Experiment gives (NH4)4Ce(SO4)4(H2O)2 (at 589 nm, middle principal value) a refractive index of 1.584.

Experiments find that KHSO4 (Pbca, at 550 nm, mercallite, middle principal value) has a refractive index of 1.46.

Experiments find that Al2SiO4F2 (Pnma, at 589 nm, topaz, least principal value) has a refractive index of 1.619.

Experiment gives CrO(OH) (at 589 nm, in the basal plane) a refractive index of 2.155.

Experiment gives CaF2 (Fm-3m, at 9000 nm, fluorite, relative to air, 293 K) a refractive index of 1.3269.

Experiments find that Fe2O3 (R-3c, at 759 nm, hematite, in the basal plane) has a refractive index of 2.9.

Experiments find that ThO2 (film, at 633 nm, 74.3 nm thick film) has a refractive index of 1.831.

Experiments find that Ca3.311Mn2.618Mg0.119Zn0.048Fe0.026Si5.940O18 (at 589 nm, bustamite, middle principal value) has a refractive index of 1.674.

Experiment gives Gd4(SiO4)3 (at 589 nm, least principal value) a refractive index of 1.855.

Experiments find that Na3.80K0.31Ca1.61Mg0.11Al7.60Fe0.17Si40.30O96(H2O)26.03 (Cmcm, at 589 nm, mordenite, natural hydrated mineral, composition from same locality, least principal value) has a refractive index of 1.471.

Experiment gives Na7Al(CO3)2(HCO3)2F4 (at 589 nm, barentsite, greatest principal value) a refractive index of 1.53.

Experiment gives (CaO)3(Al2O3)(CaSO4)(H2O)12 (at 589 nm, in the basal plane) a refractive index of 1.504.

Experiment gives Na2ZrSi3O9(H2O)2 (at 589 nm, catapleite, monoclinic, least principal value) a refractive index of 1.5905.

Experiments find that MgO (film, visible) has a refractive index of 1.73.

Experiments find that RbClO4 (at 656 nm, orthorhombic, middle principal value) has a refractive index of 1.4684.

Experiments find that VSi2 (P6222, at 619.9 nm, C40, in the basal plane) has a refractive index of 3.997.

Experiment gives PbMoO4 (at 587.56 nm, in the basal plane, 292.65 K) a refractive index of 2.4098.

Experiments find that Mg3Ca(CO3)4 (R32, at 589 nm, huntite, average index of fine-grained aggregate) has a refractive index of 1.617.

Experiment gives Pb5Cu4Cl10(OH)8(H2O)2 (at 589 nm, pseudoboleite) a refractive index of 2.03.

Experiment gives LiNbO3 (birefringent) a refractive index of 2.3.

Experiments find that CaO (at 589 nm, lime) has a refractive index of 1.838.

Experiments find that MgAl2O4 (ceramic, at 589 nm, spinel, sintered synthetic, cobalt-coloured) has a refractive index of 1.72.

Experiments find that NH4B5O6(OH)4 (at 589 nm, larderellite) has a refractive index of 1.509.

Experiment gives BeMn(PO4)(OH) (P21/c, at 589 nm, väyrynenite, middle principal value) a refractive index of 1.658.

Experiments find that BaCa(CO3)2 (at 589 nm, barytocalcite, greatest principal value) has a refractive index of 1.686.

Experiment gives BeO (at 589 nm, bromellite) a refractive index of 1.719.

Experiment gives Er0.2Yb1.8SiO5 (film, at 1530 nm) a refractive index of 1.67.

Experiment gives Ca3Mg(SiO4)2 (at 589 nm, merwinite, middle principal value) a refractive index of 1.714.

Experiments find that Ca3Mg3(UO2)2(CO3)6(OH)4(H2O)18 (at 589 nm, rabbittite, middle principal value) has a refractive index of 1.508.

Experiment gives Ca0.85Na0.15Al1.85Si2.15O8 (at 589 nm, bytownite, triclinic, greatest principal value) a refractive index of 1.578.

Experiment gives UO3(H2O)2 (at 589 nm, greatest principal value) a refractive index of 1.79.

Experiment gives Ca4Si3O9(OH)2 (P-1, at 589 nm, foshagite, least principal value) a refractive index of 1.594.